## U2Ti
Lab-measured results
density: 15.22 g/cm³

## Au (cubic, specific gravity)
Lab-measured results
density: 19.3 g/cm³

## Fe0.953O (Fm-3m, defect rock salt, X-ray density, 290 K)
Lab-measured results
density: 5.7471 g/cm³

## Cu (Fm-3m, fcc, 298 K)
Lab-measured results
density: 8.92 g/cm³

## Ca(MnO4)2(H2O)4
Lab-measured results
density: 2.49 g/cm³

## Rh3Pb2Se2 (directly measured, not X-ray)
Lab-measured results
density: 10.63 g/cm³

## CaHPO4(H2O)2 (brushite)
Lab-measured results
density: 2.318 g/cm³

## Cu13La5Se14 (orthorhombic, Cu13La5Se14 type)
Lab-measured results
density: 6.69 g/cm³

## SiC (ceramic, hot-pressed, 298 K)
Lab-measured results
density: 3.2 g/cm³

## HgNi (P4/mmm, AuCu (L1_0) type, X-ray density)
Lab-measured results
density: 15.4 g/cm³

## NaCl (Fm-3m, halite, given as specific gravity)
Lab-measured results
density: 2.16 g/cm³

## Bi2WO6
Lab-measured results
density: 9.5 g/cm³

## Rb6HgS4 (hexagonal)
Lab-measured results
density: 3.8 g/cm³

## Sc2Te3 (hexagonal, 298 K)
Lab-measured results
density: 5.29 g/cm³

## AgCd2GaS4 (orthorhombic, X-ray density)
Lab-measured results
density: 4.7557 g/cm³

## Pd40Cu30Ni10P20 (amorphous, structurally relaxed melt-spun ribbon)
Lab-measured results
density: 9.337 g/cm³

## Ar (fcc, low temperature)
Lab-measured results
density: 1.623 g/cm³

## Fe0.937Si0.063 (grain-oriented, 3.25 wt% Si)
Lab-measured results
density: 7.67 g/cm³

## Mn3Ga4(H2O)6(PO4)6 (monoclinic, X-ray density)
Lab-measured results
density: 3.187 g/cm³

## Ni3B (298 K)
Lab-measured results
density: 8.17 g/cm³

## YP
Lab-measured results
density: 4.32 g/cm³

## Ba(AlO(OH)2)2 (Pbca, α, X-ray density)
Lab-measured results
density: 3.356 g/cm³

## Mn5C2
Lab-measured results
density: 7.36 g/cm³

## Cu7TlSe4 (crookesite)
Lab-measured results
density: 6.9 g/cm³